Experimental results

When SiC (α, 273-layer) is measured, the unit cell is a = 3.07 Å.
When Zn17Sc3 (1/1 cubic approximant) is measured, the unit cell is a = 13.854 Å.
When ZrFe4Si2 (P42/mnm) is measured, the unit cell is a = 7.004 Å, c = 3.755 Å.
Researchers measured In14Sn5S26 (monoclinic, high-temperature form) and found that its unit cell is a = 37.917 Å, b = 13.758 Å, c = 3.843 Å.